Laboratory data

Measurements on Ba8Zn7.7Ge38.3 (Pm-3n, type-I clathrate, 298 K) yield a unit cell of a = 10.765 Å.

Measurements on La (α (hexagonal)) yield a unit cell of a = 3.77 Å, c = 12.159 Å.

By experiment, one obtains for Ni3S2 (rhombohedral) a unit cell of a = 5.738 Å, c = 7.126 Å.

By experiment, one obtains for In2S3 (β, H1_1, form above 300 C) a unit cell of a = 10.76 Å.